NbBe₁₂
Gap: 0 eV

NbReSi
Gap: 0 eV